TbPt2Si2 by measurement -> magnetic order antiferromagnetic
Cr3Se4 (monoclinic, distorted NiAs type) by measurement -> magnetic order antiferromagnetic
CdCr2O4 (helical, incommensurate, tetragonally distorted spinel) by measurement -> magnetic order antiferromagnetic
Ho0.5Dy0.5Ni2B2C by measurement -> magnetic order antiferromagnetic
Sr2IrO4 (canted moments) by measurement -> magnetic order antiferromagnetic
La2CuO4 (Cmce, orthorhombic) by measurement -> magnetic order antiferromagnetic
MnF3 by measurement -> magnetic order antiferromagnetic
La0.45Sr0.55MnO3 (perovskite) by measurement -> magnetic order antiferromagnetic
Y3Ni13B2 by measurement -> magnetic order antiferromagnetic
XeFeF9 by measurement -> magnetic order antiferromagnetic
Fe2O3 (hematite, collinear, below Morin transition) by measurement -> magnetic order antiferromagnetic
Na2NiFeF7 (Imm2) by measurement -> magnetic order ferrimagnetic
NpAs2 (P4/nmm, below 18 K; antiferromagnetic from 18 to 54 K) by measurement -> magnetic order ferromagnetic
NaOsO3 (Pnma, orthorhombic perovskite) by measurement -> magnetic order antiferromagnetic
MnS2 by measurement -> magnetic order antiferromagnetic
CdCr2S4 (Fd-3m, spinel) by measurement -> magnetic order ferromagnetic